Measured properties

Mg3Si4O10(OH)2 (C2/c, at 589 nm, talc 2M, greatest principal value) | lab-measured | refractive index 1.6
Cu (at 2250 nm) | lab-measured | refractive index 1
TiO2 (Pbca, at 708 nm, brookite, least principal value, 298 K) | lab-measured | refractive index 2.5
CaAl2Si4O12(H2O)4 (at 589 nm, laumontite, fully hydrated, greatest principal value) | lab-measured | refractive index 1.5
LiTaO3 (at 633 nm, trigonal 3m, along c) | lab-measured | refractive index 2.2
SiO2 (amorphous, at 589.3 nm, 293 K) | lab-measured | refractive index 1.5
Rb2Ni(SO4)2(H2O)6 (at 486 nm, greatest principal value) | lab-measured | refractive index 1.5
Mg3(AsO4)2(H2O)8 (C2/m, at 589 nm, hörnesite, monoclinic, greatest principal value) | lab-measured | refractive index 1.6
Al2O3 (sapphire, approximate, over main infrared transmission range) | lab-measured | refractive index 1.7
CeAl3(AsO4)2(OH)6 (R-3m, at 589 nm, arsenoflorencite-(Ce), natural sample, some La and Nd on Ce site, in the basal plane) | lab-measured | refractive index 1.7
Al2Si2O5(OH)4 (powder, kaolin) | lab-measured | refractive index 1.6
KClO3 (P21/m, at 589 nm, monoclinic, middle principal value) | lab-measured | refractive index 1.5
NaAl(SO4)2(H2O)12 (at 656 nm, alum, relative to air, 290 to 301 K) | lab-measured | refractive index 1.4
CaCO3 (R-3c, at 190 nm, calcite, along c) | lab-measured | refractive index 1.6
Ca6MnBe4(SiO4)2(Si2O7)2(OH)2 (Pnma, at 589 nm, harstigite, middle principal value) | lab-measured | refractive index 1.7
Na2Ca(CO3)2 (at 589 nm, along c) | lab-measured | refractive index 1.5